Experimental results

When V (Im-3m, bcc) is measured, the work function is 4.3 eV.